Reported measurements

BaCO3 (witherite, 298 K) | experimental | formation enthalpy -284.2 kcal/mol
CuCl (F-43m, sphalerite, 298 K) | experimental | formation enthalpy -32.5 kcal/mol
CoO (Fm-3m, NaCl type, 298 K) | experimental | formation enthalpy -57.1 kcal/mol
NH4HS (298 K) | experimental | formation enthalpy -38.9 kcal/mol